| compound | Debye temperature [K], measured |
|---|---|
| Hg (solid, solid mercury) | 72 |